Reported measurements

CsBH4 (Fm-3m, face-centred cubic, for Cs-B) by measurement -> bond length 3.72 Å
AlAs (F-43m, zincblende, from lattice constant, for Al-As, 291 K) by measurement -> bond length 2.45 Å
Sb (R-3m, rhombohedral A7, for Sb-Sb, 298 K) by measurement -> bond length 2.907 Å
Ba1.14Mo8O16 (shortest distance in regular 10-electron Mo4 cluster, for Mo-Mo) by measurement -> bond length 2.57 Å
MnCaSi2O6 (bustamite, Mn(2) site, shortest in octahedron, for Mn-O) by measurement -> bond length 2.154 Å
FeF2 (four longer bonds of distorted octahedron, for Fe-F) by measurement -> bond length 2.12 Å
Re (P63/mmc, hcp, average over the 12 near neighbours, for Re-Re) by measurement -> bond length 2.74 Å
Zr (for Zr-Zr, 298 K) by measurement -> bond length 3.17 Å
GeSe (shorter of 3+3 coordination distances, noncubic structure, for Ge-Se) by measurement -> bond length 2.58 Å
V3B2 (B2 units, for B-B) by measurement -> bond length 1.79 Å
Mo2S3 (metal-metal chains in fully occupied metal layer, for Mo-Mo) by measurement -> bond length 2.85 Å
NaNH4SO4(H2O)2 (P212121, lecontite, phase I, Na-O(5'), shortest Na-O, for Na-O, 298 K) by measurement -> bond length 2.341 Å
AlBO3 (R-3c, calcite type, for B-O) by measurement -> bond length 1.3796 Å
Eu2(Pt(CN)4)3(H2O)18 (Pt-Pt spacing along chain, for Pt-Pt) by measurement -> bond length 3.37 Å
Pa (I4/mmm, A6, for Pa-Pa, 298 K) by measurement -> bond length 3.212 Å
MnTe2 (Pa-3, pyrite type, for Te-Te) by measurement -> bond length 2.74 Å
Mg2CdCl6(H2O)12 (P31c, for Mg-O) by measurement -> bond length 2.07 Å
CsMnF4 (shortest bond of Jahn-Teller distorted octahedron, for Mn-F) by measurement -> bond length 1.81 Å
Co80P20 (amorphous, for P-Co) by measurement -> bond length 2.2 Å
Fe3Ge (hexagonal, for Fe-Ge) by measurement -> bond length 2.59 Å
Ce (P63/mmc, alpha, hcp, for Ce-Ce, 298 K) by measurement -> bond length 3.64 Å
UO2 (Fm-3m, uraninite, mean over 8-fold cation site, all equal, for U-O) by measurement -> bond length 2.368 Å
Mn5O8 (Mn2+(3) site, trigonal prism, shortest bond, for Mn-O) by measurement -> bond length 2.047 Å
Sb2Te3 (for Sb-Te) by measurement -> bond length 2.95 Å